formula, source, cohesive energy [kJ/mol]
Y (standard enthalpy of atomisation), experimental, 425